Experimental results

## Ce (polycrystal, 573.2 K)
Experimental results
resistivity: 92 μΩ cm

## Ag (fcc, 423 K)
Experimental results
resistivity: 2.4 μΩ cm

## Ti (P63/mmc, α, hexagonal close-packed, along c, 298 K)
Experimental results
resistivity: 48 μΩ cm

## Fe (293 K)
Experimental results
resistivity: 9.6 μΩ cm

## Ni
Experimental results
resistivity: 7.5 μΩ cm

## In (printed as conductivity, 273 K)
Experimental results
resistivity: 8.3 μΩ cm

## PrSi2 (293 K)
Experimental results
resistivity: 126 μΩ cm

## CoSi2 (film, includes about 2.6 uohm cm residual resistivity, 298 K)
Experimental results
resistivity: 15 μΩ cm